According to lab measurements, Mg has a vacancy formation energy of 0.874 eV.

According to lab measurements, NiAl (bulk vacancy) has a vacancy formation energy of 0.64 eV.

According to lab measurements, Fe61Al39 (Pm-3m, B2, effective formation enthalpy) has a vacancy formation energy of 1 eV.

In the laboratory, Rh (from non-linear high-temperature specific heat) shows a vacancy formation energy of 1.9 eV.

In the laboratory, Rb shows a vacancy formation energy of 0.27 eV.

According to lab measurements, Cu (joint single-Arrhenius fit; disputed, for Cu) has a vacancy formation energy of 1.19 eV.

According to lab measurements, Mg (hexagonal, for Mg) has a vacancy formation energy of 0.89 eV.

According to lab measurements, Na (Im-3m, bcc) has a vacancy formation energy of 0.34 eV.